Measured properties

By experiment, one obtains for Si (in (100) plane) a Young's modulus of 131 GPa.

Measurements on Cu3Au (ordered, along [100]) yield a Young's modulus of 76 GPa.

By experiment, one obtains for AlN (Y33 component, along c) a Young's modulus of 330 GPa.

By experiment, one obtains for Si3N4 (film, LPCVD silicon nitride film, deposited at 790 C) a Young's modulus of 290 GPa.